Laboratory data

Q: What volume thermal expansion coefficient has been measured for Kr (solid, at about 0.9 of melting temperature)?
A: 1100 10⁻⁶/K.